Reported measurements

[experimental] Hg (β, body-centred tetragonal, pressure-induced structure): superconducting temperature = 3.949 K
[experimental] Nd1.85Ce0.15CuO3.96 (film, epitaxial film, oxygen content approximate): superconducting temperature = 20 K
[experimental] Mo3P (tetragonal): superconducting temperature = 5.31 K
[experimental] IrSiY (C37-oP12 (Co2Si)): superconducting temperature = 2.7 K
[experimental] HgBa2Ca2Cu3O8.5: superconducting temperature = 134 K
[experimental] FeSe (β, anti-PbO type, approximate): superconducting temperature = 9 K
[experimental] Hg0.8Tl0.2Ba2Ca3Cu4O10.815 (ceramic, oxygen annealed): superconducting temperature = 106 K
[experimental] Rh2Y3: superconducting temperature = 1.48 K
[experimental] Mo6Na2S8: superconducting temperature = 8.6 K
[experimental] CuAl2 (I4/mcm, C16): superconducting temperature = 0.65 K
[experimental] Mo3(Se0.6Te0.4)4 (Mo3Se4 type, upper end of transition width, zero pressure): superconducting temperature = 4.62 K
[experimental] Nb (residual resistance ratio 0.035): superconducting temperature = 9.2 K